Experimental results

Measurements on WB (δ, tetragonal, theoretical (X-ray) density) yield a density of 15.74 g/cm³.

By experiment, one obtains for Ca3Fe4(OH)6(H2O)3(AsO4)4 (C2/c, arseniosiderite, calculated from X-ray cell) a density of 3.59 g/cm³.

By experiment, one obtains for Nb2C (hexagonal) a density of 7.85 g/cm³.

Measurements on Ca3(PO4)2 (specific gravity 60/60 F, 289 K) yield a density of 3.14 g/cm³.

Measurements on SnTe yield a density of 6.48 g/cm³.

Measurements on Er2Si2O7 (P21/c, powder, type D (monoclinic)) yield a density of 5.93 g/cm³.

Measurements on Na2B4O7(H2O)10 (borax, from specific gravity) yield a density of 1.7 g/cm³.

By experiment, one obtains for Fe (ferrite, bcc, ferrite constituent of steel) a density of 7.864 g/cm³.

By experiment, one obtains for KAlSi3O8 (orthoclase, printed as specific gravity) a density of 2.56 g/cm³.

Measurements on Sr(Zn0.33Nb0.67)O3 (perovskite-type) yield a density of 5.667 g/cm³.

Measurements on Pb2(UO2)(PO4)2 (anhydrous parsonite) yield a density of 6.29 g/cm³.

Measurements on HgS (cinnabar, calculated from cell data) yield a density of 8.2 g/cm³.

By experiment, one obtains for UO2 (ceramic, true density) a density of 10.96 g/cm³.

By experiment, one obtains for SnB4O7 (Pmn21, β, calculated from X-ray cell) a density of 4.44 g/cm³.

Measurements on FeSO4OH(H2O)5 (fibroferrite) yield a density of 1.92 g/cm³.

Measurements on MnAl2O4 (Fd-3m, spinel) yield a density of 4.03 g/cm³.

Measurements on Ge8Sb2Te11 (crystalline state) yield a density of 6 g/cm³.

By experiment, one obtains for GeO2 a density of 4.28 g/cm³.

By experiment, one obtains for Ti0.615V0.385 (Im-3m, β (bcc)) a density of 5.044 g/cm³.

Measurements on Co0.82Ni0.18 (film, hcp) yield a density of 8.9 g/cm³.

Measurements on Ce yield a density of 6.66 g/cm³.

Measurements on MnO2 (P42/mnm, pyrolusite, rutile type, 298 K) yield a density of 5.234 g/cm³.

Measurements on BaPtCl6(H2O)6 yield a density of 2.86 g/cm³.

Measurements on FePO4 (Cmcm, ε, metastable high-pressure polymorph) yield a density of 3.84 g/cm³.